Measured properties

| compound | unit cell, experimental |
|---|---|
| BaMnO2.92 (P-6m2, 6H') | a = 5.662 Å, c = 13.999 Å |
| Tm8S11 | a = 3.749 Å, b = 12.616 Å, c = 34.932 Å |